Values from experiment

[experimental] Ge (Fd-3m, diamond, transverse, 120 K): electron mass = 0.0823 m_e
[experimental] Ga0.97In0.03N0.01As0.99 (film, 2e+17 carriers per cm³, n-type, at Fermi level, 298 K): electron mass = 0.08 m_e
[experimental] GaAs (atmospheric pressure): electron mass = 0.0667 m_e
[experimental] GaAs (cubic, 300 K): electron mass = 0.067 m_e
[experimental] GaP (F-43m, zincblende): electron mass = 0.35 m_e
[experimental] InP: electron mass = 0.0803 m_e
[experimental] Cd3As2 (bottom of the first conduction band): electron mass = 0.012 m_e
[experimental] Ge (conductivity (optical) mass, heavily Sb-doped n-type): electron mass = 0.14 m_e
[experimental] PbSe (band edge, L valley, T <= 8 K, transverse): electron mass = 0.04 m_e
[experimental] InN0.03As0.97 (film, 1.7e+19 carriers per cm³, 298 K): electron mass = 0.326 m_e
[experimental] SiC (P63mc, 4H, 300 K): electron mass = 0.36 m_e
[experimental] Bi0.912Sb0.088 (9e+13 carriers per cm³, cyclotron mass at Fermi level, L-point ellipsoid axis, along C1): electron mass = 0.0015 m_e
[experimental] CdSe (P63mc, wurtzite, 300 K): electron mass = 0.13 m_e
[experimental] Bi0.871Sb0.129 (6.4e+14 carriers per cm³, cyclotron mass at Fermi level, L-point ellipsoid axis, along C2): electron mass = 0.042 m_e
[experimental] Ge (band curvature mass of one valley, transverse, 298 K): electron mass = 0.0815 m_e
[experimental] GaSe (indirect-gap conduction band minimum, along c): electron mass = 1.6 m_e
[experimental] Si (light electrons (smaller of two masses)): electron mass = 0.19 m_e
[experimental] InAs (F-43m, zincblende, band edge): electron mass = 0.024 m_e
[experimental] GaSb (cubic (Td)): electron mass = 0.042 m_e
[experimental] ZnO (film, 5.9e+17 carriers per cm³, bare mass): electron mass = 0.23 m_e
[experimental] InSb (4e+18 carriers per cm³, n-type, heavily doped, at Fermi level): electron mass = 0.041 m_e
[experimental] GaN0.001As0.999 (film, 5.1e+18 carriers per cm³, density-of-states, at Fermi level, heavily n-type, 298 K): electron mass = 0.061 m_e
[experimental] In0.52Al0.48As (298 K): electron mass = 0.074 m_e
[experimental] AgBr (polaron mass, low magnetic field, approximate): electron mass = 0.3 m_e